According to lab measurements, Au (at 400 nm) has a refractive index of 1.58.
According to lab measurements, MgF2 (film, evaporated on hot substrate, visible region) has a refractive index of 1.38.
In the laboratory, ZrSiO4 (at 589 nm, zircon, high zircon, natural gem, least principal value) shows a refractive index of 1.96.
In the laboratory, CuAlSe2 (at 500 nm, along c) shows a refractive index of 2.7886.
According to lab measurements, CuInS2 (I-42d, at 900 nm, roquesite, in the basal plane) has a refractive index of 2.7907.
In the laboratory, BaAl2Si2O8 (C2/c, at 589 nm, celsian, synthetic end member, greatest principal value) shows a refractive index of 1.6.
According to lab measurements, K2MnF5 (at 620 nm, least principal value) has a refractive index of 1.407.
In the laboratory, VF3 (at 589 nm, along c) shows a refractive index of 1.544.
According to lab measurements, AgGaS2 (at 488 nm, in the basal plane) has a refractive index of 2.706.
According to lab measurements, CaCO3 (R-3c, at 1014 nm, calcite, least principal value) has a refractive index of 1.4801.
In the laboratory, K2Mg(SO4)2(H2O)6 (at 486.1 nm, picromerite, greatest principal value) shows a refractive index of 1.481.
In the laboratory, BaF2 (transparent region) shows a refractive index of 1.47.
According to lab measurements, GaAs (at 1000 nm) has a refractive index of 3.5039.
According to lab measurements, NaBe4SbO7 (at 589 nm, swedenborgite, in the basal plane) has a refractive index of 1.772.
In the laboratory, KNO3 (nitre, visible light, least principal value) shows a refractive index of 1.335.
According to lab measurements, Na4UO2(CO3)3 (at 589 nm, middle principal value) has a refractive index of 1.645.
In the laboratory, C (Fd-3m, diamond, type I, 298 K) shows a refractive index of 2.4173.
According to lab measurements, SiC (R3m, at 467 nm, 15R, along c) has a refractive index of 2.7609.
According to lab measurements, Nd(BO2)3 (at 589 nm, greatest principal value) has a refractive index of 1.8.
In the laboratory, NH4Na(SO4)(H2O)2 (P212121, at 589 nm, lecontite, greatest principal value) shows a refractive index of 1.453.
In the laboratory, (Na0.82K0.18)2Ca(CO3)2 (Cmc21, at 589 nm, nyerereite, middle principal value) shows a refractive index of 1.5333.
According to lab measurements, InN (wurtzite, 300 K) has a refractive index of 2.5.
In the laboratory, CaMgFe(PO4)2(OH)(H2O)4 (Pbca, at 589 nm, segelerite, greatest principal value) shows a refractive index of 1.65.
In the laboratory, MnCO3 (at 589 nm, rhodochrosite, least principal value) shows a refractive index of 1.601.
According to lab measurements, GaAs (at 193 nm) has a refractive index of 1.36.
In the laboratory, HfO2 (film, sputtered film, middle of transparent range) shows a refractive index of 2.
According to lab measurements, Al2O3 (at 589 nm, sapphire, synthetic, greatest principal value) has a refractive index of 1.77.
According to lab measurements, Al(UO2)2(PO4)2(OH)(H2O)8 (at 589 nm, threadgoldite, greatest principal value) has a refractive index of 1.583.
In the laboratory, K2ZrF6 (at 589 nm, greatest principal value) shows a refractive index of 1.498.
In the laboratory, BaCe2(CO3)3F2 (P63/mmc, at 589 nm, cordylite, in the basal plane) shows a refractive index of 1.764.
In the laboratory, NH4MgPO4(H2O)6 (at 589 nm, struvite, middle principal value) shows a refractive index of 1.502.
In the laboratory, TiO2 (film, at 550 nm, crystalline film, substrate 220 C) shows a refractive index of 2.3.